Reported measurements

As measured, Al(OH)3 (gibbsite, 298 K) is found to have a formation enthalpy of -1293 kJ/mol. As measured, H2SeO4(H2O) (Pbca, orthorhombic, 298.15 K) is found to have a formation enthalpy of -841 kJ/mol. Ho(IO3)3 (298.15 K) was studied experimentally, and its formation enthalpy equals -1381 kJ/mol. Co3O4 (298 K) was studied experimentally, and its formation enthalpy equals -858 kJ/mol. As measured, ScB2 (P6/mmm, AlB2 type) is found to have a formation enthalpy of -307 kJ/mol. MgBr2 (hexagonal, 298 K) was studied experimentally, and its formation enthalpy equals -524.3 kJ/mol. XeF2 (solid, 298.15 K) was studied experimentally, and its formation enthalpy equals -162.8 kJ/mol. As measured, PdO (298 K) is found to have a formation enthalpy of -112.6 kJ/mol. K2S2O7 (C2/c, monoclinic, 298 K) was studied experimentally, and its formation enthalpy equals -1984.5 kJ/mol. CsOH (298 K) was studied experimentally, and its formation enthalpy equals -404.7 kJ/mol. As measured, CrB2 (298 K) is found to have a formation enthalpy of -130 kJ/mol. NaNO3 (α, 298 K) was studied experimentally, and its formation enthalpy equals -466.5 kJ/mol. As measured, CaTiSiO5 (titanite, 298.15 K) is found to have a formation enthalpy of -2596.7 kJ/mol. As measured, Fe(OH)2 (precipitated) is found to have a formation enthalpy of -574 kJ/mol. As measured, K2CrO4 (298 K) is found to have a formation enthalpy of -1404 kJ/mol. CuCl (298.15 K) was studied experimentally, and its formation enthalpy equals -136 kJ/mol.